{"formula": "Ag3AsS3 (d31)", "source": "experimental", "second-harmonic coefficient [pm/V]": 10.4}
{"formula": "Pb5Ge3O11 (at 1064 nm, d22)", "source": "experimental", "second-harmonic coefficient [pm/V]": -2.1}
{"formula": "ZnS (at 1064 nm, α (hexagonal), d31)", "source": "experimental", "second-harmonic coefficient [pm/V]": -7.6}
{"formula": "KH2AsO4 (at 694.3 nm, d36)", "source": "experimental", "second-harmonic coefficient [pm/V]": 0.315}
{"formula": "LiB3O5 (at 1064 nm, d232)", "source": "experimental", "second-harmonic coefficient [pm/V]": 0.85}
{"formula": "InAs (at 10600 nm, cubic, class -43m, d14)", "source": "experimental", "second-harmonic coefficient [pm/V]": 210}
{"formula": "Ba2NaNb5O15 (d31)", "source": "experimental", "second-harmonic coefficient [pm/V]": -14.7}
{"formula": "LiTaO3 (at 1058 nm, d33)", "source": "experimental", "second-harmonic coefficient [pm/V]": -16.4}
{"formula": "LiIO3 (P63, at 1060 nm, d15)", "source": "experimental", "second-harmonic coefficient [pm/V]": 5}
{"formula": "GdCa4O(BO3)3 (d31)", "source": "experimental", "second-harmonic coefficient [pm/V]": 0.2}
{"formula": "KNbO3 (at 1064 nm, d31, relative to quartz d11 = 0.3 pm/V)", "source": "experimental", "second-harmonic coefficient [pm/V]": 11.3}
{"formula": "KTiOAsO4 (at 1320 nm, d24, relative to d15 of KTP)", "source": "experimental", "second-harmonic coefficient [pm/V]": 2.4}